composition	density (experimental) [g/cm³]
Ag3AsS3 (R3c, proustite, calculated from cell)	5.625
Ba(Y0.67W0.33)O3 (perovskite-type)	6.911
Hg4Cl2O3 (hexagonal)	7.93
ZrO2 (cubic, stabilised with CaO)	5.9
Fe	7.876
MgF2	3.2
ZrO2 (tetragonal, high-temperature form)	6.1
Pa (α, 298 K)	15.37
AlAsO4 (trigonal, 1023 K)	3.23
Mg2V2O7 (298 K)	3.1
V2O3F (P42/mnm, rutile, X-ray density)	4.57
TbN (cubic)	9.57
BN (hexagonal (h-BN))	2.27
MgAl2O4 (Fd-3m, spinel)	3.58
CoB (orthorhombic)	7.25
Li2MgSnSe4 (orthorhombic, calculated from X-ray cell)	3.867